| formula | unit cell, lab-measured |
|---|---|
| SrSO4 (celestite, barite type) | a = 8.359 Å, b = 5.352 Å, c = 6.866 Å |
| Ca2Al2FeSi3O13H (epidote) | a = 8.98 Å, b = 5.64 Å, c = 10.22 Å |
| CaCl2 | a = 6.25 Å, b = 6.44 Å, c = 4.21 Å |
| Cl (orthorhombic) | a = 4.5 Å, b = 6.29 Å, c = 8.21 Å |